## Co2VO4 (spinel)
Measured results
saturation moment per atom: 0.19 μB

## NiFe2O4
Measured results
saturation moment per atom: 0.343 μB

## Y3Fe5O12 (garnet)
Measured results
saturation moment per atom: 0.236 μB

## Co (P63/mmc, hcp)
Measured results
saturation moment per atom: 1.7 μB

## Ho (along easy axis)
Measured results
saturation moment per atom: 10.34 μB

## La0.7Ba0.3MnO3 (R-3c, polycrystal, rhombohedral)
Measured results
saturation moment per atom: 0.808 μB

## NiNFe3
Measured results
saturation moment per atom: 1.44 μB

## MnAu4 (I4/m, Ni4Mo type, extrapolated to 0 K, 0 K)
Measured results
saturation moment per atom: 0.83 μB

## MnSi (P213, B20, field-induced ferromagnetic state, not fully saturated)
Measured results
saturation moment per atom: 0.2 μB

## Zn0.4Ge0.6Ni1.2Fe0.8O4 (spinel, 77 K)
Measured results
saturation moment per atom: 0.296 μB

## TiBe1.5Cu0.5 (from spontaneous magnetization)
Measured results
saturation moment per atom: 0.08 μB

## Pr2Co14BH3.7 (powder, extrapolated to 1/H = 0, 295 K)
Measured results
saturation moment per atom: 0.99 μB